Measurements on Si (n-type, with NiSi) yield a Schottky barrier for electrons of 0.67 eV. By experiment, one obtains for ZnSe (film, (100) face, n-type, Ag deposited from partially ionized beam, final Fermi level below conduction band minimum, with Ag) a Schottky barrier for electrons of 1.05 eV. By experiment, one obtains for SiO2 (amorphous, film, relative to Al barrier set at 3.2 eV, with Cu) a Schottky barrier for electrons of 3.8 eV. By experiment, one obtains for SiC (P63mc, (0001) face, 6H, laterally homogeneous, image-force corrected, with Pd) a Schottky barrier for electrons of 1.24 eV. By experiment, one obtains for ZnO (film, MBE film on sapphire, with Ni) a Schottky barrier for electrons of 0.613 eV. Measurements on ZnSe (n-type, with Au) yield a Schottky barrier for electrons of 1.46 eV. By experiment, one obtains for GaN (with Pt) a Schottky barrier for electrons of 0.93 eV. Measurements on Al2O3 (film, AlOx tunnel barrier, with Al) yield a Schottky barrier for electrons of 2.9 eV.